formula & method & Debye temperature [K] \\
\hline
Ni (fcc, low-temperature limit, derived from elastic moduli, elastic) & experiment & 476 \\
H2S (from low-temperature heat capacity, calorimetric) & experiment & 130 \\
W (Debye fit near T/theta = 0.3, calorimetric) & experiment & 315 \\
AlSb (273 K) & experiment & 370 \\
CeB6 & experiment & 747 \\
K (calorimetric) & experiment & 99 \\
Na (mostly from low-temperature calorimetry) & experiment & 158 \\
MgAl2O4 (Fd-3m, spinel, natural, elastic, 999 K) & experiment & 830 \\
(La0.925Ba0.075)2CuO4 (calorimetric) & experiment & 360 \\
RbBr & experiment & 131 \\
Ge (Fd-3m, diamond, calorimetric, 100 K) & experiment & 367 \\
Nb2PdS5 (polycrystal, nominal composition, Pd content may deviate, calorimetric) & experiment & 251.7 \\
Ti (295 K) & experiment & 360 \\
FeSiO3 (elastic, 298 K) & experiment & 567 \\
Al (fcc, approximate, temperature dependent) & experiment & 400 \\
V & experiment & 383 \\
Ru (chosen to fit specific heat at 100-300 K, calorimetric, 100 to 300 K) & experiment & 400 \\
Mg2Ge (300 K) & experiment & 363 \\
MgO & experiment & 900 \\
S (rhombic, calorimetric, 0 to 10 K) & experiment & 165 \\
Ge & experiment & 360 \\
CuInTe2 (I-42d, chalcopyrite, 0 K value, calorimetric) & experiment & 191 \\
KBr (from measurements near half the Debye temperature) & experiment & 192 \\
CdSnAs2 (elastic) & experiment & 223 \\
LaRu2 & experiment & 160 \\
Lu (P63/mmc, hcp, elastic) & experiment & 184 \\
Ga (rhombic, effective value at T near half the Debye temperature, calorimetric) & experiment & 240 \\
NH4Br (solid, elastic) & experiment & 177 \\
Fe (α, 300 K) & experiment & 373 \\
Ti3GeC2 (312 MAX phase, diffraction) & experiment & 485 \\
Cl2 (solid, from measurements near half the Debye temperature) & experiment & 115 \\
Pr (elastic, 298 K) & experiment & 146 \\